Values from experiment

## Ni3(PO4)2(H2O)8
Experimental results
monoclinic angle β: 102.27 °

## HfS3
Experimental results
monoclinic angle β: 97.38 °